| composition | Vickers hardness [kgf/mm²], measured |
|---|---|
| PuCo3 (PuNi3 type) | 420 |
| Zn (film, hcp, HV0.025, η layer in hot-dip galvanized coating, under 0.035 wt% Fe) | 52 |
| Ag0.998Ti0.002 (polycrystal, annealed in Ar) | 35 |
| FeS (troilite) | 250 |
| Pt0.826Rh0.174 (298 K) | 90 |
| ZrSi2 (orthorhombic) | 1030 |
| Pd6.5Ag0.5Pb4 (P3121, norilskite, 20 g load, natural mineral) | 310 |
| Ni (film, electrodeposited coating, 200 g load) | 217 |
| Mg2Ca (423 K) | 127 |
| CuBiS2 (emplectite, parallel to elongation) | 191 |
| B4C | 3500 |
| Cr23C6 (approximate value) | 1050 |